Task: give the experimental result for CsH (298 K).
Answer: density 3410 kg/m³

Q: What density has been measured for C (diamond, type IIa, 300 K)?
A: 3500 kg/m³.

Task: give the experimental result for Fe2O3 (γ (maghemite)).
Answer: density 4900 kg/m³

Q: What density has been measured for Al (at STP)?
A: 2700 kg/m³.

Task: give the experimental result for Cu0.7Zn0.3.
Answer: density 8418 kg/m³

Task: give the experimental result for InSb (F-43m, sphalerite).
Answer: density 5778 kg/m³

Task: give the experimental result for Bi (α, 293 K).
Answer: density 9790 kg/m³

Task: give the experimental result for C (diamond, 293 K).
Answer: density 3513 kg/m³

Task: give the experimental result for (ZrO2)0.9(Y2O3)0.1 (cubic).
Answer: density 5910 kg/m³

Task: give the experimental result for Na2S2O3(H2O)5 (290 K).
Answer: density 1729 kg/m³

Q: What density has been measured for NbB2 (P6/mmm, ε, AlB2 type)?
A: 6970 kg/m³.

Q: What density has been measured for Pb (annealed)?
A: 11400 kg/m³.

Task: give the experimental result for N2 (solid, 5 K).
Answer: density 1031 kg/m³

Q: What density has been measured for Sn (grey, 298 K)?
A: 5770 kg/m³.

Task: give the experimental result for Cu (Fm-3m, fcc, solid at the melting point, 1356 K).
Answer: density 8382 kg/m³

Q: What density has been measured for BeSO4(H2O)4 (283.65 K)?
A: 1713 kg/m³.